Reported measurements

According to lab measurements, Ni2Si has a formation enthalpy of -148.1 kJ/mol.

In the laboratory, LaPd (298 K) shows a formation enthalpy of -150 kJ/mol.

In the laboratory, KAlSi3O8 (microcline, 298.15 K) shows a formation enthalpy of -3974.6 kJ/mol.

According to lab measurements, HgCl2(NH3)2 has a formation enthalpy of -457 kJ/mol.